Reported measurements

In the laboratory, V2O5 shows a band gap of 2.1 eV.